composition, source, size of the valence band offset [eV]
"Ga2O3 (film, MBE film, with GaAs, GaAs's edge is higher)", measured, 2.6
"GaAs (average over several GaAs faces, amorphous and crystalline Ge, with Ge, Ge's edge is higher)", measured, 0.49
"CuInSe2 (amorphous Ge on fractured CuInSe2, with Ge, Ge's edge is higher)", measured, 0.48
"Ge (Ge grown on GaAs, with GaAs)", measured, 0.53
GaAs (with Al0.3Ga0.7As), measured, 0.1
"Ga0.51In0.49P (with GaAs, GaAs's edge is higher, 300 K)", measured, 0.24
"InN (P63mc, film, wurtzite, in situ cleaved nonpolar a-plane surface, polarisation-free, with GaN, InN's edge is higher)", measured, 0.8
"AlAs (with Ge, Ge's edge is higher, 300 K)", measured, 0.93